Experiments find that Be (polycrystal, wire) has a Young's modulus of 300 GPa. Experiments find that SiC (ceramic, alpha, sintered, negligible porosity, 298 K) has a Young's modulus of 406 GPa. Experiments find that Al2O3 (polycrystal, sapphire, 293 K) has a Young's modulus of 440 GPa. Experiments find that Ag has a Young's modulus of 81 GPa. Experiments find that SiC has a Young's modulus of 480 GPa. Experiments find that Si (finite-element analysis of load-displacement data, 573 K) has a Young's modulus of 129 GPa. Experiments find that LiF (polycrystal, 298 K) has a Young's modulus of 131 GPa. Experiment gives Cu (polycrystal, tube, 291 K) a Young's modulus of 125.03 GPa. Experiments find that TiN (film, deposited hard coating) has a Young's modulus of 312 GPa. Experiment gives Al2O3 (ceramic, purity above 99.5%) a Young's modulus of 380 GPa. Experiments find that Nb has a Young's modulus of 113 GPa. Experiments find that Si (in (100) plane, along [110]) has a Young's modulus of 169 GPa. Experiment gives Si3N4 (amorphous, film, PECVD at 300 °C) a Young's modulus of 210 GPa. Experiments find that Al (polycrystal, annealed) has a Young's modulus of 68 GPa. Experiment gives TaS3 (orthorhombic, along chain axis, 298 K) a Young's modulus of 350 GPa. Experiments find that SiC (ceramic, engineering ceramic, density 3.10 g/cm3, 293 K) has a Young's modulus of 393 GPa. Experiments find that BeO (ceramic, sintered, 3.5% porosity, 473 K) has a Young's modulus of 294 GPa. Experiment gives SiC (ceramic, beta, sintered, about 93% dense) a Young's modulus of 372 GPa. Experiments find that Pt (fcc) has a Young's modulus of 168 GPa. Experiment gives MgAl2O4 (Fd-3m, ceramic, spinel, Al2O3:MgO ratio 1.06) a Young's modulus of 274 GPa. Experiments find that BeO (ceramic, α, 99.5% pure, density 2.90 g/cm3) has a Young's modulus of 352 GPa. Experiment gives C (Fd-3m, diamond) a Young's modulus of 1070 GPa. Experiments find that SiO2 (amorphous, fused silica, 293 K) has a Young's modulus of 71 GPa. Experiment gives Tb (α, 298 K) a Young's modulus of 55.7 GPa.